C ((111) face, diamond) was studied experimentally, and its Young's modulus equals 1000 GPa.